Values from experiment

[lab-measured] ZnS (300 K): electron mobility = 280 cm²/(V s)
[lab-measured] InSb (purest material available, 300 K): electron mobility = 78000 cm²/(V s)
[lab-measured] CdTe (F-43m, zincblende, high purity, 300 K): electron mobility = 1050 cm²/(V s)
[lab-measured] InN (film, MOVPE-grown epitaxial layer, 298 K): electron mobility = 1200 cm²/(V s)
[lab-measured] GaN (film, 5e+18 carriers per cm³, n-type, Si-doped, MOVPE on sapphire, Hall, 298 K): electron mobility = 189 cm²/(V s)
[lab-measured] SiC (F-43m, 3C, 300 K): electron mobility = 1000 cm²/(V s)
[lab-measured] InAs (zincblende, 300 K): electron mobility = 30000 cm²/(V s)
[lab-measured] SiC (hexagonal, 300 K): electron mobility = 300 cm²/(V s)
[lab-measured] GaAs (film, 1.1e+14 carriers per cm³, n-type epitaxial film, MOVPE on GaAs, Hall, 300 K): electron mobility = 7500 cm²/(V s)
[lab-measured] InSe (film, polycrystalline flash-evaporated n-type film, substrate 433 K, after 15 h annealing, grain-boundary limited, Hall): electron mobility = 50 cm²/(V s)
[lab-measured] CdGeAs2 (I-42d, 1e+17 carriers per cm³, chalcopyrite): electron mobility = 900 cm²/(V s)
[lab-measured] Hg0.82Cd0.18Te (film, 1.2e+15 carriers per cm³, n-type, MBE-grown, Hall, 77 K): electron mobility = 185000 cm²/(V s)
[lab-measured] InP (low-field, very pure material, approximate, 300 K): electron mobility = 5700 cm²/(V s)
[lab-measured] Bi2S2.90Cl0.10 (polycrystal, 1.6e+19 carriers per cm³, n-type, textured, perpendicular to pressing direction, Hall, 298 K): electron mobility = 29 cm²/(V s)
[lab-measured] Hg0.45Cd0.55Te (n-type, 300 K): electron mobility = 2000 cm²/(V s)
[lab-measured] SiC (6H, n-type, donor density 1e16 cm-3, in the basal plane): electron mobility = 400 cm²/(V s)
[lab-measured] In0.53Ga0.47As (doped n-type, majority carriers, 298 K): electron mobility = 7000 cm²/(V s)
[lab-measured] GaAs0.85Sb0.15 (film, 1e+18 carriers per cm³, epitaxial film on GaAs, 300 K): electron mobility = 1700 cm²/(V s)
[lab-measured] GaP (n-type, not the maximum possible mobility): electron mobility = 130 cm²/(V s)
[lab-measured] GaN (5.2e+18 carriers per cm³, hexagonal, n-type, Hall): electron mobility = 170 cm²/(V s)
[lab-measured] SiC (α, purest material available, drift, 300 K): electron mobility = 400 cm²/(V s)
[lab-measured] Al0.24Ga0.76As (film, 1.3e+16 carriers per cm³, not intentionally doped, MOVPE with N2 carrier gas, Hall, 300 K): electron mobility = 2260 cm²/(V s)
[lab-measured] GaAs (film, 3e+17 carriers per cm³, undoped n-type, plasma-assisted epitaxy on GaAs, Hall): electron mobility = 3500 cm²/(V s)
[lab-measured] SiC (P63mc, 4H, approximate, in the basal plane): electron mobility = 800 cm²/(V s)
[lab-measured] CdS (highest observed, lattice-scattering-limited, Hall, 100 K): electron mobility = 3000 cm²/(V s)
[lab-measured] Ti4O7 (metallic state, Hall, 160 K): electron mobility = 4 cm²/(V s)
[lab-measured] SnO2 (film, 4e+20 carriers per cm³, oxygen-deficient SnOx doped with 1.4 mol% Sb, spray-deposited): electron mobility = 15 cm²/(V s)
[lab-measured] Ge (pure, rounded value, 300 K): electron mobility = 4000 cm²/(V s)
[lab-measured] SnO2 (P42/mnm, rutile, n-type, Hall, 300 K): electron mobility = 100 cm²/(V s)
[lab-measured] GaAs (F-43m, zincblende, intrinsic, 300 K): electron mobility = 8600 cm²/(V s)
[lab-measured] SnO2 (film, 1.8e+20 carriers per cm³, F-doped, 0.65% F:Sn, sprayed coating, DC electrical, 298 K): electron mobility = 25 cm²/(V s)
[lab-measured] MgO (rocksalt, Hall, 300 K): electron mobility = 10 cm²/(V s)